Values from experiment

Researchers measured WS2 (bulk, approximate) and found that its exciton binding energy is 50 meV.

When C (Fd-3m, diamond) is measured, the exciton binding energy is 80 meV.

Researchers measured Si (Fd-3m, diamond) and found that its exciton binding energy is 14 meV.

Researchers measured Ge (indirect exciton, lower level of split ground state, 4.2 K) and found that its exciton binding energy is 4.2 meV.